As measured, Fe75Al12Ge13 (Fm-3m, D0_3) is found to have a Vickers hardness of 413 kgf/mm².
As measured, Ti0.9315In0.0685 (P63/mmc, polycrystal, alpha, 15 wt% In, large scatter) is found to have a Vickers hardness of 303.2 kgf/mm².
As measured, Mg17Al12 (523 K) is found to have a Vickers hardness of 42 kgf/mm².
Ag (air-annealed at 650 C) was studied experimentally, and its Vickers hardness equals 27 kgf/mm².
Al2O3 (ceramic, from 97% Al2O3 powder, HV 30, scatter ±500) was studied experimentally, and its Vickers hardness equals 1700 kgf/mm².
As measured, WC (ceramic, spark plasma sintered at 60 MPa) is found to have a Vickers hardness of 2600 kgf/mm².
Al2O3 (ceramic, medical grade, hot isostatically pressed, grain size 1.8 um) was studied experimentally, and its Vickers hardness equals 2000 kgf/mm².
MnTe0.13Se0.87 (Fm-3m, NaCl type) was studied experimentally, and its Vickers hardness equals 115 kgf/mm².
SiO2 (amorphous, vitreous silica, load 30-100 g) was studied experimentally, and its Vickers hardness equals 710 kgf/mm².
As measured, Al2O3 (R-3c, corundum structure, microhardness) is found to have a Vickers hardness of 2108 kgf/mm².
VC was studied experimentally, and its Vickers hardness equals 2900 kgf/mm².
Si3N4 (ceramic, β, sintered at 2173 K with whisker addition, grain size 2.51 um) was studied experimentally, and its Vickers hardness equals 1420 kgf/mm².